According to lab measurements, NH4PF6 (2p, for P) has a core-level binding energy of 137.3 eV. In the laboratory, Cu2O (powder, Cu 2p, for Cu) shows a core-level binding energy of 932.5 eV. According to lab measurements, Ag (3d5/2, energy-scale linearity check, for Ag) has a core-level binding energy of 368.22 eV. In the laboratory, AlF3 (α, Al 2s, charge reference C 1s 285 eV, for Al) shows a core-level binding energy of 121.8 eV. According to lab measurements, Cu (2p3/2, calibration reference value, for Cu) has a core-level binding energy of 932.4 eV. In the laboratory, Ho2O3 (4f, ionization energy from vacuum level, main peak, for Ho) shows a core-level binding energy of 16.9 eV. According to lab measurements, Ba (3d3/2, for Ba) has a core-level binding energy of 796 eV. According to lab measurements, Nb (N1, for Nb) has a core-level binding energy of 58 eV. In the laboratory, KCl (2p, relative to vacuum level, for K) shows a core-level binding energy of 298.7 eV. According to lab measurements, NiAl2O4 (1s, for O) has a core-level binding energy of 530.6 eV. In the laboratory, RuI3 (3d5/2, for Ru) shows a core-level binding energy of 279.9 eV. According to lab measurements, Sr (4p1/2, for Sr) has a core-level binding energy of 21.2 eV.